Experimental results

In the laboratory, PbMg0.2233Nb0.4467Ti0.33O3 (constant stress (unclamped), poled along [001], along [001]) shows a static permittivity of 8200.
In the laboratory, Ba4(Sm0.95Bi0.05)9.333Ti18O54 (ceramic, microwave frequency) shows a static permittivity of 82.
According to lab measurements, Ge (bulk dielectric constant) has a static permittivity of 16.
According to lab measurements, NH4Br (solid, at 100 MHz, 298 K) has a static permittivity of 7.1.